Values from experiment

| compound | unit cell, experimental |
|---|---|
| NiSe (P63/mmc, film, NiAs type) | a = 3.71 Å, c = 5.4 Å |
| NaErO2 (R-3m, α-NaFeO2 type) | a = 3.38 Å, c = 16.57 Å |